Reported measurements

TiF3 (R-3c, VF3 type) | experimental | unit cell a = 5.44 Å, c = 13.61 Å
Nb | experimental | unit cell a = 3.302 Å
GdFeC (hexagonal) | experimental | unit cell a = 9.12 Å, c = 5.97 Å
K3MoF8 (cubic) | experimental | unit cell a = 14.1 Å
CuI (P63mc, wurtzite, 298 K) | experimental | unit cell a = 4.31 Å
La (α, hexagonal, 293 K) | experimental | unit cell a = 3.762 Å
Mn7(SiO4)3(OH)2 (leucophoenicite, P21/a setting) | experimental | unit cell a = 10.842 Å, b = 4.826 Å, c = 11.324 Å
Cs2NaVF6 (Fm-3m, cubic elpasolite, high-pressure form) | experimental | unit cell a = 8.752 Å
Cd3Mg (powder, ordered, annealed and aged, 298 K) | experimental | unit cell a = 6.234 Å, c = 5.045 Å
Ru (hexagonal) | experimental | unit cell a = 2.7 Å
CeC2 (C11, face-centred tetragonal cell) | experimental | unit cell a = 5.48 Å, c = 6.48 Å
Y2Ba5Cu9O19 (oxygen content 19-δ) | experimental | unit cell a = 3.821 Å, b = 3.898 Å
YbGd2S4 (I-43d, Th3P4 type) | experimental | unit cell a = 8.409 Å
YBa2Cu3O7 (oxygen content 7-x) | experimental | unit cell a = 3.82 Å, b = 3.89 Å
Ag3.75Pb4.50(Sb7.75Bi4)S24 (lazerckerite, monoclinic) | experimental | unit cell a = 13.208 Å, b = 19.459 Å, c = 8.405 Å
Cu1.08Fe0.92S2 (I-42d, powder, chalcopyrite, natural mineral sample) | experimental | unit cell a = 5.278 Å, c = 10.402 Å
LiGaBr4 (LiAlCl4 type) | experimental | unit cell a = 13.696 Å, b = 6.854 Å, c = 7.416 Å
CaU4O13 (orthorhombic, subcell related to U3O8) | experimental | unit cell a = 6.656 Å, b = 4.161 Å, c = 4.03 Å
Al2MgC2 (P-3m1) | experimental | unit cell c = 5.807 Å
Fe2Mo6Te8 (R-3, rhombohedral, hexagonal axes) | experimental | unit cell a = 10.24 Å, c = 11.57 Å
Ag8GeTe6 (P4232, γ, 293 K) | experimental | unit cell a = 11.57 Å
Fe3N (ε-Fe3N type) | experimental | unit cell c = 4.343 Å
Ca2Al2(OH)10(H2O)3.2 (C2AH8.2, AFm phase, hexagonal cell) | experimental | unit cell a = 5.775 Å, c = 65.274 Å
LuNiGe3 (SmNiGe3 type) | experimental | unit cell a = 21.305 Å, b = 3.932 Å, c = 3.983 Å